Na0.85Bi0.15Nb0.8995Zn0.1005O3 (ceramic) | measured | static permittivity 1050
BaBi0.45Co1.2Ti1.2Fe9.15O19 (ceramic, M-type hexaferrite, real part at 10 MHz, sintered at 900 C) | measured | static permittivity 21.24
(Ca0.4Sm0.4TiO3)0.5(Li0.5Nd0.5TiO3)0.5 (ceramic, at 5 GHz) | measured | static permittivity 106
Pb2CoWO6 (approximate, 298 K) | measured | static permittivity 250
Ba2NaNb5O15 (free (constant stress), along a, 833 K) | measured | static permittivity 191
Pb(Mg0.3333Nb0.6667)0.65Ti0.35O3 (perovskite, along [001]) | measured | static permittivity 3100
Si (microwave, resistivity 1e3 ohm cm) | measured | static permittivity 11.7
Eu2BaZnO5 (ceramic, microwave frequency (GHz)) | measured | static permittivity 18.1
Zn2Ti0.25Zr0.75O4 (β) | measured | static permittivity 25
PbZr0.53Ti0.47O3 (ceramic, poled, constant stress (eps33T), along poling axis) | measured | static permittivity 544
BeO (ceramic, 99.5% beryllia substrate, typical value) | measured | static permittivity 6.6
BaSO4 (orthorhombic, along [001], 298 K) | measured | static permittivity 8.52
NaCl (at 100 Hz, 298 K) | measured | static permittivity 5.9
CdS (wurtzite, in the basal plane) | measured | static permittivity 8.4
GdScO3 (along b) | measured | static permittivity 19
Ba0.48Sr0.52Ti0.8Ga0.1Ta0.1O3 (ceramic, at 2.05 GHz, 89% dense) | measured | static permittivity 375.3
Sr0.7La0.3Al0.65Ta0.35O3 (cubic perovskite, at 10 kHz, 90 K) | measured | static permittivity 21.7
La0.45Ca0.55Mg0.225Ti0.775O3 (ceramic, perovskite, microwave frequency) | measured | static permittivity 44.6
Sr3CoTa2O9 (ceramic, at 7 GHz) | measured | static permittivity 23
BaTiO3 (along c) | measured | static permittivity 100
Ba2NaNb5O15 (orthorhombic, along c, 298 K) | measured | static permittivity 50
BN (film, CVD, stoichiometric) | measured | static permittivity 5.75
Ag3AsS3 (proustite, clamped, 20 MHz, in the basal plane, 298 K) | measured | static permittivity 14.5
BaTiO3 (film, film 0.8 um thick) | measured | static permittivity 1350